UO3 has an energy gap of around 2.3 eV. UPt is a metallic conductor, and has no energy gap. U6Ni is a metallic conductor, and has no energy gap. U2Pt2In is a metal, with no energy gap.